Measured properties

As measured, Hf (empirical, from tunnelling, Tc and specific heat) is found to have an electron–phonon coupling constant of 0.34.

As measured, Sn (from measured Tc with mu*=0.1 and mean phonon frequency 110 K, McMillan) is found to have an electron–phonon coupling constant of 0.69.

Be (point-contact (transport-like) lambda, free-electron model) was studied experimentally, and its electron–phonon coupling constant equals 0.24.

As measured, Ti is found to have an electron–phonon coupling constant of 0.58.

As measured, Zr (empirical value) is found to have an electron–phonon coupling constant of 0.41.

Re (from Tc and Debye temperature with mu* = 0.13, McMillan) was studied experimentally, and its electron–phonon coupling constant equals 0.46.

As measured, Ru is found to have an electron–phonon coupling constant of 0.47.

La0.65Al0.35 (amorphous, mu* = 0.13, Debye temperature estimated, melt-spun, McMillan) was studied experimentally, and its electron–phonon coupling constant equals 0.62.